Laboratory data

formula	density (experimental) [g/cm³]
CaCO3 (calcite, synthetic)	2.7